Reported measurements

compound	defect level below the conduction band (lab-measured) [meV]
CdO (muonium shallow donor, ionization at 50-150 K fitted with equilibrium model, approximate, for Mu)	90